Values from experiment

According to lab measurements, MoO3 (film, orthorhombic α, CVD film annealed at 500°C) has a highest zone-centre phonon of 995 cm⁻¹.
According to lab measurements, SiC (R3m, 15R) has a highest zone-centre phonon of 965 cm⁻¹.
According to lab measurements, MoO3 (b_u Mo-O stretch, 298 K) has a highest zone-centre phonon of 996 cm⁻¹.
In the laboratory, HfS3 (Ag mode, 298 K) shows a highest zone-centre phonon of 527 cm⁻¹.
According to lab measurements, AlN (P63mc, wurtzite, E1 LO) has a highest zone-centre phonon of 916 cm⁻¹.
According to lab measurements, KMnF3 (LO mode) has a highest zone-centre phonon of 500 cm⁻¹.
In the laboratory, IrO2 (P42/mnm, rutile, A1g, highest of Raman-active modes only) shows a highest zone-centre phonon of 752 cm⁻¹.
In the laboratory, PtCoO2 (R-3m, delafossite, A1g, highest of Raman-active modes only) shows a highest zone-centre phonon of 728 cm⁻¹.
In the laboratory, KMnF3 (Pm-3m, cubic perovskite, LO mode, B-F stretching) shows a highest zone-centre phonon of 479 cm⁻¹.
In the laboratory, Cr2O3 (R-3c, corundum, Eu, LO) shows a highest zone-centre phonon of 766 cm⁻¹.
According to lab measurements, KNbO3 (Amm2, B1 LO mode) has a highest zone-centre phonon of 842 cm⁻¹.
According to lab measurements, KMnF3 (Pm-3m, cubic perovskite, LO, F1u mode) has a highest zone-centre phonon of 483 cm⁻¹.